[experimental] La2C3 (incongruent (peritectic decomposition)): melting point = 1420 °C